formula	standard entropy (measured) [J/(mol K)]
NaPO3 (rhombic, 298 K)	96
NaCl (Fm-3m, halite, 298 K)	72.13
CaMgSi2O6 (diopside, 298.15 K)	143.09
Al3Ti (γ, 298 K)	94.6
B (amorphous, 298 K)	6.53
Ag2S (argentite, 298 K)	151
BeSO4(H2O)4 (tetragonal)	233
Fe (298 K)	27.1